composition, source, density [g/cm³]
Li2S, lab-measured, 1.7
"Pb2(UO2)3O2(PO4)2(H2O)5 (P21/m, dumontite, calculated from X-ray cell)", lab-measured, 5.7